Experimental results

- Cd (hexagonal, in the basal plane, 293 K): resistivity (measured) 6.8 μΩ cm